[measured] FeSi2 (β, acceptor, Fe site, heavily doped Fe0.94Mn0.06Si2, for Mn): defect level above the valence band = 0.099 eV
[measured] Si (ion-implanted at Si-SiO2 interface, for Be): defect level above the valence band = 0.42 eV
[measured] Ge (acceptor, for Au): defect level above the valence band = 0.59 eV
[measured] Si (for B): defect level above the valence band = 0.044 eV
[measured] GaP (Cu A center, for Cu): defect level above the valence band = 0.58 eV
[measured] Si (donor, for Ag): defect level above the valence band = 0.31 eV
[measured] Si (metastable defect with two configurations, for substitutional boron-vacancy pair): defect level above the valence band = 0.37 eV
[measured] Si (dominant level in p-type, for Ag): defect level above the valence band = 0.32 eV
[measured] ZnS (second acceptor level (=/-), for Zn vacancy): defect level above the valence band = 1.1 eV
[measured] GaAs (acceptor, for Fe): defect level above the valence band = 0.49 eV
[measured] CdTe (acceptor, -/2- transition, thermal ionization energy, for Cd vacancy): defect level above the valence band = 0.24 eV
[measured] Ge (single acceptor, 0/-, substitutional, corrected for Poole-Frenkel effect, for Ti): defect level above the valence band = 0.028 eV
[measured] Si (for interstitial carbon-interstitial oxygen pair): defect level above the valence band = 0.36 eV
[measured] Ge (acceptor, for Hg): defect level above the valence band = 0.088 eV
[measured] InSe (γ, acceptor, for Cd): defect level above the valence band = 0.45 eV
[measured] InP (acceptor, isolated substitutional, for Co): defect level above the valence band = 0.24 eV
[measured] Si ((0/-), activation enthalpy, for NiH2 complex): defect level above the valence band = 0.58 eV
[measured] Si (acceptor, hole trap H2, n-type Czochralski, for carbon-oxygen-hydrogen complex): defect level above the valence band = 0.36 eV
[measured] Si (donor, probably substitutional, activation energy, for Co): defect level above the valence band = 0.23 eV
[measured] CdS (electron-occupied in the dark, for Cu): defect level above the valence band = 1 eV
[measured] Ge (acceptor, substitutional, ionisation energy, for B): defect level above the valence band = 0.01 eV
[measured] GaN (film, Mn3+/4+ charge transfer level, Mg co-doped, for Mn): defect level above the valence band = 1.11 eV
[measured] Ge (acceptor, for B): defect level above the valence band = 0.01 eV
[measured] Ge (substitutional, single acceptor 0/-, p-type Ge, apparent activation energy, for Ni): defect level above the valence band = 0.215 eV
[measured] Si (Ni-related hole trap, for Ni): defect level above the valence band = 0.33 eV
[measured] Ge (acceptor, electron irradiated, for vacancy): defect level above the valence band = 0.2 eV
[measured] Si (donor, for Fe-Ga pair): defect level above the valence band = 0.24 eV
[measured] C (diamond, acceptor, approximate, low boron concentration about 1e17 cm-3, for B): defect level above the valence band = 0.35 eV
[measured] Si (substitutional, deep level, for Co): defect level above the valence band = 0.23 eV
[measured] GaN (acceptor, approximate, for Ga vacancy): defect level above the valence band = 1 eV
[measured] Si (acceptor, for Cu): defect level above the valence band = 0.23 eV
[measured] Si (bistable, one of two configurations, for Au-Ni pair): defect level above the valence band = 0.35 eV